Values from experiment

| compound | extinction coefficient, measured |
|---|---|
| K (film, at 312.6 nm, evaporated) | 0.07 |
| Sb (film, at 1000 nm, evaporated) | 4.1 |
| I2 (at 325.5 nm) | 0.84 |
| Cu (film, at 450 nm) | 2.2 |
| Rh (at 10000 nm, bulk sample) | 42 |
| Ag (at 750 nm) | 5.2 |
| Al (film, at 1500 nm, indicative, varies with preparation) | 13 |
| Ni (at 632.8 nm) | 3.7 |